Experimental results

## PbAl2(CO3)2(OH)4(H2O) (dundasite)
Lab-measured results
unit cell: c = 5.62 Å

## LuB22C2N (trigonal)
Lab-measured results
unit cell: c = 44.59 Å

## LuPO4 (I41/amd, xenotime)
Lab-measured results
unit cell: a = 6.785 Å, c = 5.947 Å

## NH4HSO4 (monoclinic, class 2/m)
Lab-measured results
unit cell: a = 14.51 Å, b = 4.54 Å, c = 14.9 Å

## RuAsSe (arsenopyrite type, 298 K)
Lab-measured results
unit cell: c = 6.165 Å

## Cr (Im-3m, bcc (α), iodide-process sample, not very pure, 255 K)
Lab-measured results
unit cell: a = 2.878 Å

## Ti5Si3 (P63/mcm, Mn5Si3 type)
Lab-measured results
unit cell: a = 7.465 Å, c = 5.162 Å

## Mg2PtSi (P63/mmc, ordered Na3As type)
Lab-measured results
unit cell: a = 4.254 Å, c = 8.542 Å

## CrEr4S7 (Y5S7 type)
Lab-measured results
unit cell: a = 12.5 Å, b = 3.76 Å, c = 11.29 Å

## Pt2Ge (P-62m, Fe2P type)
Lab-measured results
unit cell: a = 6.683 Å, c = 3.527 Å

## TmNi3Al16 (orthorhombic)
Lab-measured results
unit cell: a = 3.927 Å, b = 15.46 Å, c = 26.59 Å

## Pu2C3 (cubic, carbon-rich)
Lab-measured results
unit cell: a = 8.126 Å

## CoO (film, nanocrystalline sputtered film, from (220) reflection)
Lab-measured results
unit cell: a = 4.26 Å

## Na11.20Sn2SbS12 (tetragonal, 200 K)
Lab-measured results
unit cell: a = 13.768 Å, c = 27.442 Å

## LiB3O5
Lab-measured results
unit cell: a = 8.447 Å, b = 7.378 Å, c = 5.139 Å

## MnAl2(Si2O6)(OH)4 (carpholite)
Lab-measured results
unit cell: a = 13.831 Å, b = 20.296 Å, c = 5.121 Å